Measured properties

Researchers measured K6Sn4(SO4)6Br2 (P63, apatite) and found that its unit cell is a = 10.28 Å.

When CsCl (Fm-3m, β (B1, rock-salt), high-temperature phase, above 730 K) is measured, the unit cell is a = 7.11 Å.